{"formula": "WO3 (probably γ (monoclinic), tungsten lamp light, along c, 296 K)", "source": "experimental", "refractive index": 2.283}
{"formula": "ZnSe (in the infrared)", "source": "experimental", "refractive index": 2.44}
{"formula": "Na2Ca(PO4)F (P1, at 589 nm, nacaphite, greatest principal value)", "source": "experimental", "refractive index": 1.52}
{"formula": "Mg2GeO4 (at 589 nm, olivine, middle principal value)", "source": "experimental", "refractive index": 1.717}
{"formula": "Na2C2O6 (greatest principal value)", "source": "experimental", "refractive index": 1.516}
{"formula": "CaSO4(H2O)0.5 (at 589 nm, β-hemihydrate, varies with preparation, least principal value)", "source": "experimental", "refractive index": 1.55}
{"formula": "Na2Al2Si3O10(H2O)2 (Fdd2, at 589 nm, natrolite, least principal value)", "source": "experimental", "refractive index": 1.4789}
{"formula": "BaSO4 (at 589 nm, baryte, greatest principal value)", "source": "experimental", "refractive index": 1.65}
{"formula": "Na3AlF6 (at 589 nm, cryolite, mean refractive index)", "source": "experimental", "refractive index": 1.33}
{"formula": "LaF3 (at 325 nm, 300 K)", "source": "experimental", "refractive index": 1.639}
{"formula": "SiC (β, extrapolated to infinite wavelength)", "source": "experimental", "refractive index": 2.553}
{"formula": "CaAl2Si6O16(H2O)5 (epistilbite, red light, least principal value)", "source": "experimental", "refractive index": 1.502}
{"formula": "K2Mg(CO3)2(H2O)4 (P21/c, at 589 nm, baylissite, greatest principal value)", "source": "experimental", "refractive index": 1.535}
{"formula": "MgO (film, at 248 nm)", "source": "experimental", "refractive index": 1.83}
{"formula": "BaCO3 (at 589 nm, least principal value)", "source": "experimental", "refractive index": 1.529}
{"formula": "Na4P2O7(H2O)10 (at 589 nm, anisotropic crystal)", "source": "experimental", "refractive index": 1.4525}
{"formula": "Ca4Fe2Al2O10", "source": "experimental", "refractive index": 1.98}
{"formula": "Cs6Te(MoO4)6(H2O)7 (at 589 nm, middle principal value)", "source": "experimental", "refractive index": 1.716}
{"formula": "KAl3Si3O10(OH)2 (at 589 nm, muscovite, least principal value)", "source": "experimental", "refractive index": 1.551}
{"formula": "TiO2 (film, evaporated from Ti3O5 at 0.60 nm/s, 300 C substrate)", "source": "experimental", "refractive index": 2.23}
{"formula": "Ge (at 1060 nm, 298 K)", "source": "experimental", "refractive index": 4.4}
{"formula": "Pb2(CO3)Cl2 (at 589 nm, phosgenite, least principal value)", "source": "experimental", "refractive index": 2.118}
{"formula": "CaAl2Si4O12(H2O)6 (at 589 nm, chabasite, in the basal plane)", "source": "experimental", "refractive index": 1.484}
{"formula": "Mn3O4 (I41/amd, hausmannite)", "source": "experimental", "refractive index": 2.45}
{"formula": "BaF2 (transparent range, rounded)", "source": "experimental", "refractive index": 1.4}
{"formula": "KAlSi2O6 (at 589 nm, leucite, typical of natural samples, mean index)", "source": "experimental", "refractive index": 1.51}
{"formula": "MnWO4 (P2/c, at 589 nm, hübnerite, greatest principal value)", "source": "experimental", "refractive index": 2.32}
{"formula": "MgGa2O4 (at 600 nm, spinel)", "source": "experimental", "refractive index": 1.88}
{"formula": "MgPu(NO3)6(H2O)8 (at 589 nm, greatest principal value)", "source": "experimental", "refractive index": 1.554}
{"formula": "ZnS (at 360 nm, hexagonal (6mm), in the basal plane)", "source": "experimental", "refractive index": 2.705}
{"formula": "BaAl2(CO3)2(OH)4(H2O)3 (P-1, at 589 nm, hydrodresserite, greatest principal value)", "source": "experimental", "refractive index": 1.595}
{"formula": "InSb (F-43m, at 2070 nm, zincblende)", "source": "experimental", "refractive index": 4.03}